| formula | unit cell, measured |
|---|---|
| TiO2 (I41/amd, anatase) | a = 3.78 Å, c = 9.51 Å |
| (SnS)1.16TaS2 (orthorhombic misfit layer, SnS sublattice of misfit compound) | a = 5.72 Å, b = 5.742 Å, c = 11.881 Å |
| Mn (P4132, βMn, above 727 C) | a = 6.315 Å |
| YInAu (P-62m, powder, Fe2P type) | a = 7.691 Å |
| Tl1.7Ba2Ca1.06Cu2.32O8 (tetragonal, unspecified oxygen excess delta) | a = 3.857 Å, c = 29.39 Å |
| HgCl2 (orthorhombic) | a = 5.972 Å, b = 12.765 Å, c = 4.339 Å |
| KCN (Fm-3m, rock salt) | a = 6.523 Å |
| LiGd(SO4)2 (P42/mnm, powder, β) | a = 7.648 Å, c = 5.565 Å |
| TiSe2 | c = 6.004 Å |
| U2N2S (P-3m1, hexagonal La2O3 type) | a = 3.826 Å |
| Bi (trigonal, hexagonal axes) | a = 4.537 Å, c = 11.838 Å |
| ZnO (P63mc, wurtzite, natural zincite, 298 K) | a = 3.249 Å, c = 5.207 Å |
| Ba(Ni0.5Mo0.5)O3 (perovskite) | a = 4.022 Å |
| Cu2MnSiSe4 (wurtz-stannite, 300 K) | a = 7.912 Å, b = 6.774 Å, c = 6.501 Å |
| PbTiO3 (tetragonal, 298 K) | a = 3.9 Å, c = 4.142 Å |
| Cu(UO2)2(AsO4)2(H2O)8 (P42/n, meta-zeunerite) | a = 7.12 Å, c = 17.45 Å |
| RuO2 (P42/mnm, rutile) | a = 4.492 Å, c = 3.107 Å |
| Y4Al0.7Si1.3O7.7N1.3 (monoclinic) | a = 7.2 Å, b = 10.26 Å, c = 10.93 Å |
| Zr(SO4)2(H2O) (α) | a = 7.32 Å, b = 8.54 Å, c = 11.82 Å |
| Tl2ZrF6 (orthorhombic) | a = 13.48 Å, b = 11.67 Å, c = 7.7 Å |
| CdFeP2S6 (monoclinic) | a = 6.08 Å, b = 10.478 Å, c = 6.801 Å |
| HfNbTaTiZr (Im-3m, bcc) | a = 3.404 Å |
| Fe4.75Ni5.25S8 (pentlandite) | a = 10.095 Å |
| USbSe (P4/nmm, ZrSiS type) | a = 4.173 Å, c = 8.681 Å |
| EuP5O14 (type I) | a = 12.93 Å, b = 8.93 Å, c = 8.751 Å |
| Rh5Si3 (Rh5Ge3 type) | a = 5.317 Å, b = 10.124 Å, c = 3.902 Å |
| Mg2(CO3)(OH)2(H2O)3 (artinite) | a = 16.54 Å, b = 3.14 Å, c = 6.18 Å |
| NaHo4(GeO4)2O2(OH) | a = 6.75 Å, b = 21.67 Å, c = 6.91 Å |
| (NH4)2B4O5(OH)4(H2O)2 | a = 10.691 Å, b = 10.646 Å, c = 7.223 Å |
| (NH4Cl)0.844(MnCl2(H2O)2)0.156 (tetragonal, doubled superstructure cell) | a = 15.295 Å, c = 16.07 Å |
| Ag2Yb3 (P4/mbm, U3Si2 type) | a = 8.219 Å, c = 4.218 Å |
| W2FeB2 (P4/mbm, powder, ordered U3Si2 type, high-temperature form) | a = 5.69 Å, c = 3.162 Å |